Laboratory data

Experiments find that Al (film, through-thickness, nominal 70 nm film, converted from measured diffusivity with bulk heat capacity, 298 K) has a thermal conductivity of 199 W/(m K).
Experiment gives SiO2 (amorphous, 76 K) a thermal conductivity of 0.485 W/(m K).